Experimental results

compound & method & Schottky barrier for electrons [eV] \\
\hline
ZnSe (with Au) & experiment & 1.29 \\
InP (n-type, with Pd) & experiment & 0.454 \\
GaAs ((100) face, n-type, no interlayer, with Ag) & experiment & 0.9 \\
SiC (n-type, CVD WC, with WC) & experiment & 0.89 \\
SiC (P63mc, (0001) face, 6H, n-type, laterally homogeneous, image-force lowering not corrected, with Pd) & experiment & 1.3 \\
InP ((110) face, n-type, chemically etched surface, with Cu, 300 K) & experiment & 0.46 \\
Si (n-type, with Cu) & experiment & 0.79 \\
Si (without dopant segregation, with NiSi) & experiment & 0.65 \\
SiC (F-43m, 3C, diode ideality factor 1.5, with Au) & experiment & 1.2 \\
InP (n-type Schottky diode, with Au) & experiment & 0.48 \\
ZnO (film, mean barrier, with Pd) & experiment & 1.08 \\
SiC (P63mc, film, (0001) face, 2.7e+18 carriers per cm³, 6H, n-type epilayer, Si-face, as-deposited Ti/TiN/Pt contact, with Ti) & experiment & 0.8 \\
Si (n-type, with W) & experiment & 0.68 \\
GaAs (film, 1e+16 carriers per cm³, MOCVD-grown GaAs, metal deposited in UHV, with Re) & experiment & 0.87 \\
SiC (P63mc, film, (0001) face, 4H, n-type, as deposited, with Ni) & experiment & 1.6 \\
Ge (n-type, with Au, 300 K) & experiment & 0.59 \\
SiO2 (amorphous, film, photoelectric threshold, metal into oxide, with Al, 300 K) & experiment & 3.2 \\
CdTe (low-resistivity n-type, with Cu) & experiment & 0.57 \\
SiO2 (amorphous, film, SiO2 electron affinity taken as 0.9 eV, with Cu) & experiment & 3.8 \\
GaAs ((100) face, n-type, CE surface, ideality factor 1.12, with Pt, 300 K) & experiment & 0.92 \\
Al2O3 (amorphous, film, ALD film on (100) Si, not crystallized, with Ni) & experiment & 3.5 \\
GaAs (film, approximate, MBE-grown surface, in situ Al, no H2S exposure, with Al) & experiment & 0.8 \\
GaAs (n-type, HCl:H2O cleaned, as-deposited contact, with Au) & experiment & 0.82 \\
GaAs (2e+17 carriers per cm³, n-type, native oxide removed by wet etch in sealed nitrogen before Pt deposition, with Pt) & experiment & 0.98 \\